Researchers measured P (black phosphorus, suspended nanosheet thicker than 30 nm, bulk-like, in the basal plane) and found that its Young's modulus is 89.7 GPa.

When Pt (annealed, 473 K) is measured, the Young's modulus is 159.3 GPa.

When MgAl2O4 (polycrystal, cubic, polycrystal average from single-crystal data, 293 K) is measured, the Young's modulus is 271 GPa.

Researchers measured MoS2 (film, about 5 layers, suspended membrane, in the basal plane) and found that its Young's modulus is 330 GPa.

When InP (F-43m, zincblende, derived from measured elastic constants, along [001], 300 K) is measured, the Young's modulus is 61 GPa.

Researchers measured Al2O3 (corundum) and found that its Young's modulus is 411 GPa.

Researchers measured Al2O3 (ruby, Cr-doped laser rod material) and found that its Young's modulus is 352 GPa.

When AlCrMoTaTiZrN6 (Fm-3m, film, NaCl type fcc) is measured, the Young's modulus is 400 GPa.

When (ZrO2)0.92(Y2O3)0.08 (ceramic, cubic, 92% dense, microwave sintered) is measured, the Young's modulus is 185 GPa.

When Sn (tetragonal) is measured, the Young's modulus is 44 GPa.

Researchers measured TiC (298 K) and found that its Young's modulus is 456 GPa.

When ZnS (CVD) is measured, the Young's modulus is 74.5 GPa.

Researchers measured Si3N4 (ceramic, commercial grade SN-220, porosity below 0.1%, 293 K) and found that its Young's modulus is 290 GPa.

When Cu0.7Zn0.3 (yellow brass, nominal 70 Cu 30 Zn) is measured, the Young's modulus is 104 GPa.

When Pb (fcc, 298 K) is measured, the Young's modulus is 16 GPa.

Researchers measured Si (5 um thick SOI layer, along [111]) and found that its Young's modulus is 180 GPa.

When TiB2 is measured, the Young's modulus is 509 GPa.

Researchers measured Nd (P63/mmc, α-La type (dhcp)) and found that its Young's modulus is 37.9 GPa.

Researchers measured Zr (P63/mmc, α (hcp)) and found that its Young's modulus is 97 GPa.

When BN (ceramic, cubic, 298 K) is measured, the Young's modulus is 850 GPa.

When ZrSiO4 (I41/amd, ceramic, zircon, sintered thin rods, 293 K) is measured, the Young's modulus is 226 GPa.

Researchers measured BeO (ceramic, α, 99.5% pure, density 2.90 g/cm3) and found that its Young's modulus is 352 GPa.

When SiC (whisker) is measured, the Young's modulus is 480 GPa.

When Cu (polycrystal, cold-rolled) is measured, the Young's modulus is 125 GPa.